Laboratory data

Task: give the experimental result for LiCoPO4 (olivine).
Answer: magnetic order antiferromagnetic

Task: give the experimental result for Zn0.96V0.04O (powder, observed at room temperature, 298 K).
Answer: magnetic order ferromagnetic

Q: What magnetic order has been measured for U2N2Te (tetragonal)?
A: ferromagnetic.

Q: What magnetic order has been measured for MnO2 (at low temperatures)?
A: antiferromagnetic.

Task: give the experimental result for BaCoZnFe16O27 (W-type hexaferrite).
Answer: magnetic order ferrimagnetic

Q: What magnetic order has been measured for UNTe (P4/nmm, PbFCl type)?
A: ferromagnetic.

Task: give the experimental result for Li2IrO3 (β, incommensurate non-coplanar spiral).
Answer: magnetic order antiferromagnetic

Task: give the experimental result for Bi0.7La0.3FeO3 (canted, weak ferromagnetic moment).
Answer: magnetic order antiferromagnetic

Q: What magnetic order has been measured for DyBa2Cu3O7?
A: antiferromagnetic.

Q: What magnetic order has been measured for Dy (below 85 K; helical antiferromagnetic from 85 to 179 K)?
A: ferromagnetic.

Task: give the experimental result for LaMnO3 (orthorhombic perovskite, ferromagnetic a-b planes coupled antiferromagnetically along c).
Answer: magnetic order antiferromagnetic

Q: What magnetic order has been measured for GdAu2 (I4/mmm, polycrystal, MoSi2 type)?
A: antiferromagnetic.

Task: give the experimental result for TiCl2 (P-3m1, CdI2 type).
Answer: magnetic order antiferromagnetic

Q: What magnetic order has been measured for Y3Fe5O12 (amorphous, roller-quenched flakes, under 3% crystalline)?
A: antiferromagnetic.

Q: What magnetic order has been measured for MnSO4 (powder, α)?
A: antiferromagnetic.

Q: What magnetic order has been measured for RbMnF4 (collinear)?
A: antiferromagnetic.

Task: give the experimental result for FePt3 (chemically ordered fcc, stoichiometric, chemically ordered bulk).
Answer: magnetic order antiferromagnetic

Task: give the experimental result for RbFe(MoO4)2 (120 degree structure, incommensurate along c).
Answer: magnetic order antiferromagnetic

Q: What magnetic order has been measured for Rb2CrCl4?
A: ferromagnetic.

Q: What magnetic order has been measured for Ba2CoReO6?
A: antiferromagnetic.

Task: give the experimental result for La2CuO4 (observed in some samples).
Answer: magnetic order antiferromagnetic

Task: give the experimental result for FeZnMo3O8.
Answer: magnetic order ferromagnetic

Task: give the experimental result for La2NiO4 (K2NiF4 type, canted).
Answer: magnetic order antiferromagnetic

Task: give the experimental result for Ta2Mn4O9 (P-3c1, trigonal).
Answer: magnetic order antiferromagnetic

Task: give the experimental result for NaOsO3 (perovskite).
Answer: magnetic order antiferromagnetic

Q: What magnetic order has been measured for Gd4.9Ti0.1Si2Ge2 (Pnma, polycrystal, orthorhombic Gd5Si4 type)?
A: ferromagnetic.

Task: give the experimental result for Sr0.73CuO2 (infinite-chain, edge-sharing CuO4).
Answer: magnetic order antiferromagnetic

Q: What magnetic order has been measured for SmMnO3 (Pnma, orthorhombic)?
A: antiferromagnetic.

Task: give the experimental result for FeCo (both atomically ordered and disordered states).
Answer: magnetic order ferromagnetic

Q: What magnetic order has been measured for SmFe4P12 (Im-3, filled skutterudite)?
A: ferromagnetic.

Q: What magnetic order has been measured for AgFe3(SO4)2(OH)6 (R-3m, jarosite, 120 degree q=0 type structure)?
A: antiferromagnetic.

Q: What magnetic order has been measured for FeO (face-centered cubic)?
A: antiferromagnetic.